Th (200 K) was studied experimentally, and its volume thermal expansion coefficient equals 30.3 10⁻⁶/K.
Er2W0.5Mo2.5O12 (orthorhombic, 473 to 1073 K) was studied experimentally, and its volume thermal expansion coefficient equals -16.5 10⁻⁶/K.
H2O (ice I, 253 to 263 K) was studied experimentally, and its volume thermal expansion coefficient equals 156 10⁻⁶/K.
As measured, Zn2SiO4 (R-3, willemite, 300 K) is found to have a volume thermal expansion coefficient of 2.3 10⁻⁶/K.